formula, source, piezoelectric coefficient e12 [C/m²]
"BaMgF4 (isothermal, 293 K)", experimental, 0.28